{"formula": "SrUO4 (approximate value)", "source": "measured", "melting point [°C]": 1800}
{"formula": "NH4HCO3 (rapid heating)", "source": "measured", "melting point [°C]": 107}
{"formula": "Mo2Re3", "source": "measured", "melting point [°C]": 2499}
{"formula": "Hg2F2", "source": "measured", "melting point [°C]": 570}